Experimental results

Researchers measured CoCl2 (rhombohedral) and found that its Curie-Weiss temperature is 38.1 K.

Researchers measured EuZn2As2 (P-3m1, polycrystal, CaAl2Si2 type) and found that its Curie-Weiss temperature is 21.2 K.

Researchers measured SmFe4P12 (Im-3, filled skutterudite) and found that its Curie-Weiss temperature is 0.1 K.

Researchers measured CoSiF6(H2O)6 (low-temperature modification, fit 1.3-4.2 K, perpendicular to hexagonal axis of room-temperature form, in the basal plane) and found that its Curie-Weiss temperature is -0.15 K.

When CrSb (hexagonal) is measured, the Curie-Weiss temperature is -550 K.

Researchers measured Tb (α, fit over 275-375 K) and found that its Curie-Weiss temperature is 237 K.

When Ru(NH3)5Cl3 (powder, fit over 1.2-4.2 K) is measured, the Curie-Weiss temperature is -1.36 K.

Researchers measured CeOs2Al10 (YbFe2Al10 type, Curie-Weiss fit above 300 K, field 1 T, along b) and found that its Curie-Weiss temperature is -820 K.